Laboratory data

Fe (δ, solid, extrapolated to melting point, 1809 K) | lab-measured | mean surface energy 2.08 J/m²
Fe (rounded value) | lab-measured | mean surface energy 2 J/m²
Cu0.706Zn0.294 (1123 K) | lab-measured | mean surface energy 1.75 J/m²
Al (723 K) | lab-measured | mean surface energy 0.98 J/m²
K (bcc) | lab-measured | mean surface energy 0.149 J/m²
Cu (crystal-vapour) | lab-measured | mean surface energy 1.725 J/m²
Bi (509 to 518 K) | lab-measured | mean surface energy 0.501 J/m²
Ni (Fm-3m, fcc) | lab-measured | mean surface energy 1.8 J/m²
Fe (in hydrogen, 1683 K) | lab-measured | mean surface energy 2.32 J/m²
W (crystal-vapor) | lab-measured | mean surface energy 2.9 J/m²
Pb (590 K) | lab-measured | mean surface energy 0.61 J/m²
Au (98% Au + 2% Ag foil, mean over temperature range, 923 to 1123 K) | lab-measured | mean surface energy 1.31 J/m²